As measured, Se (at 1150 nm, trigonal, along c, 296 K) is found to have a refractive index of 3.6. KAlSi3O8 (at 589 nm, microcline, middle principal value) was studied experimentally, and its refractive index equals 1.5.